Laboratory data

| formula | defect level below the conduction band [eV], measured |
|---|---|
| Si (donor, interstitial, ion-implanted, annealed 410 C, for Li) | 0.029 |
| Ge (shallow dislocation level, for dislocation) | 0.09 |
| GaAs (simple donor, for Se) | 0.006 |
| Si (p-type, for Ti) | 0.24 |
| Si (donor, for Na) | 0.0315 |
| Si (electron trap E170, for Ti-H complex) | 0.34 |
| C (Fd-3m, diamond, donor, substitutional, approximate, for N) | 1.7 |
| C (diamond, off-center N, for N) | 1.7 |
| GaN (donor, for N vacancy) | 0.1 |
| Si0.95Ge0.05 (radiation-induced, n-type Sb-doped, for interstitial carbon) | 0.101 |
| C (Fd-3m, diamond, donor, activation energy, for P) | 0.57 |